Laboratory data

formula, source, density [g/cm³]
"MgSO4(H2O)7 (P212121, epsomite, calculated from X-ray cell)", experimental, 1.678
"KCN (cubic, 298 K)", experimental, 1.553
CeBr3, experimental, 5.2
"Al2O3 (R-3c, α, whisker)", experimental, 3.95
B4C (whisker), experimental, 2.53
"La (double hexagonal close packed, near room temperature)", experimental, 6.16
"BaFe10Al2O19 (powder, M-type hexaferrite)", experimental, 5.14
"PtAs2 (sperrylite, specific gravity, natural mineral, 298 K)", experimental, 10.58
YbSi2 (hexagonal), experimental, 7.54
"Sn (grey, 293 K)", experimental, 5.75
"Ca2Al2SiO7 (gehlenite, from specific gravity)", experimental, 3.04
Na2Mg(CO3)2 (288 K), experimental, 2.729